The bandgap is 0 eV for NiB and 0 eV for Ni5Zr.